Values from experiment

## ZnFe2O4 (Fd-3m, H1_1 (spinel type))
Lab-measured results
unit cell: a = 8.42 Å